Researchers measured LiBr and found that its Debye temperature is 340 K.